According to lab measurements, ThTe (Pm-3m, CsCl type) has a density of 10.61 g/cm³.

According to lab measurements, As (R-3m, rhombohedral) has a density of 5.727 g/cm³.

In the laboratory, ZrB (Fm-3m, NaCl type) shows a density of 6.5 g/cm³.

According to lab measurements, Na2ZrSi2O7 (P-1, triclinic, X-ray density) has a density of 3.34 g/cm³.

In the laboratory, YB12 (cubic, theoretical (X-ray) density) shows a density of 3.44 g/cm³.

In the laboratory, Dy6MnGe2S14 (hexagonal, X-ray density from lattice parameters) shows a density of 5.628 g/cm³.

According to lab measurements, NaSbO2(H2O)3 (orthorhombic) has a density of 2.864 g/cm³.

According to lab measurements, BaAl2Si2O8 (C2/c, celsian, calculated from lattice constants) has a density of 3.42 g/cm³.

According to lab measurements, K2Ti6O13 (whisker) has a density of 3.3 g/cm³.

In the laboratory, CaSO4 (Cmcm, anhydrite) shows a density of 2.996 g/cm³.

In the laboratory, Tb2Ge2Se7 (hexagonal, experimental) shows a density of 5.66 g/cm³.

In the laboratory, CsO2 (I4/mmm, C11a) shows a density of 3.77 g/cm³.

In the laboratory, Zn (polycrystal, 99.993% Zn, cast, 298 K) shows a density of 7.13 g/cm³.

In the laboratory, NbC shows a density of 7.6 g/cm³.

According to lab measurements, Pb3Se2Br2 (cubic) has a density of 7.707 g/cm³.

In the laboratory, NaCu2(SO4)2(OH)(H2O) (C2/m, natrochalcite, calculated from measured cell) shows a density of 3.54 g/cm³.

According to lab measurements, B4C (R-3m, trigonal) has a density of 2.5 g/cm³.

In the laboratory, MoAlB (Cmcm) shows a density of 6.373 g/cm³.

According to lab measurements, NaBF4 (Cmcm, ferruccite) has a density of 2.496 g/cm³.

In the laboratory, RbGe (cubic) shows a density of 3.63 g/cm³.

According to lab measurements, Ca5(PO4)3F (apatite) has a density of 3.18 g/cm³.

In the laboratory, Na0.7WO3 (cubic, X-ray density) shows a density of 7.265 g/cm³.

In the laboratory, PuB4 shows a density of 9.265 g/cm³.

According to lab measurements, OsS2 (Pa-3, erlichmanite, from X-ray cell) has a density of 9.52 g/cm³.